Laboratory data

[measured] V3Ga (highest reported): superconducting temperature = 15 K
[measured] Mo4Nb33Sc7Ta34Ti11Zr11 (Im-3m): superconducting temperature = 7.5 K
[measured] Hg0.7Cr0.3Sr2CuO4.6 (polycrystal, 1201, onset, nominal starting composition, high-pressure synthesised): superconducting temperature = 60 K
[measured] Tl0.90Ba1.2La0.8CuO4.75 (polycrystal, after O2 annealing at 350 C): superconducting temperature = 28 K
[measured] Nb3Ge (film, sputtered): superconducting temperature = 23 K
[measured] Tl2Ba2Ca2Cu3O10 (Tl-2223, highest reported, nominal oxygen content): superconducting temperature = 128 K
[measured] TmBa2Cu3O7 (oxygen-deficient): superconducting temperature = 86 K
[measured] TlBaSrCaCu2O7 (P4/mmm, ceramic, Tl-1212, onset): superconducting temperature = 98 K
[measured] Bi2Sr2CaCu2O8 (approximate, oxygen-deficient O8-delta): superconducting temperature = 85 K
[measured] NbTc3 (I-43m, A12): superconducting temperature = 10 K
[measured] SmFeAsO0.8F0.2 (polycrystal, Ta-sheathed powder-in-tube wire): superconducting temperature = 52 K
[measured] EuIr2: superconducting temperature = 2.6 K
[measured] Tl2Ba2Ca2Cu3O10 (Tl-2223, ambient-pressure value before compression): superconducting temperature = 118 K
[measured] La1.8Sr0.2CuO4: superconducting temperature = 38 K
[measured] Zn (zero magnetic field, EPT-76 scale): superconducting temperature = 0.85 K
[measured] Ba2YCu3O7 (ceramic, oxygen-deficient O7-x): superconducting temperature = 92 K
[measured] Nb0.75Zr0.25: superconducting temperature = 11 K
[measured] TlBa2Ca3Cu4O11 (Tl-1234, nominal formula): superconducting temperature = 118 K
[measured] Bi2Sr2Ca2Cu3O10 (oxygen content 10+x): superconducting temperature = 108 K
[measured] Mo (bcc, bulk, approximate): superconducting temperature = 0.9 K
[measured] CaBi2: superconducting temperature = 1.9 K
[measured] Sr0.89Nd0.11CuO2 (film, infinite-layer, onset of resistivity drop): superconducting temperature = 28 K
[measured] Ti80Nb20 (cold-deformed, before aging, oxygen-free control): superconducting temperature = 6.7 K
[measured] YBa2Cu3O6.8: superconducting temperature = 92 K
[measured] Tl2Ba2Ca2Cu3O10 (Tl-2223, nominal formula, Tl:Ba:Ca:Cu = 0.2:0.286:0.286:0.428): superconducting temperature = 117 K
[measured] Tl2Ba2Ca0.8Y0.2Cu1.92Co0.08O8 (ceramic, Tl-2212, nominal cations): superconducting temperature = 59 K
[measured] Nb3Sn0.95Ga0.05 (Pm-3n, A15): superconducting temperature = 18 K
[measured] LaB6 (powder, high-purity): superconducting temperature = 0.1 K
[measured] YBa2Cu3O7 (ceramic, nominal formula): superconducting temperature = 92 K
[measured] Nb3Ga (Pm-3n, A15, as quenched from 1740 C, incomplete atomic order): superconducting temperature = 18 K
[measured] PbSr2CuO5 (film, Pb-1201, unspecified oxygen excess, epitaxial film on LaAlO3): superconducting temperature = 40 K
[measured] ErRh4B4 (upper transition of reentrant superconductor): superconducting temperature = 8.6 K